BaTiO3 (ceramic, poled, free (constant stress), parallel to poling axis) by measurement -> static permittivity 1900
GeS (along c, 298 K) by measurement -> static permittivity 30
KI (290 K) by measurement -> static permittivity 5.1
ZnO (P63mc, wurtzite, clamped, along c) by measurement -> static permittivity 8.2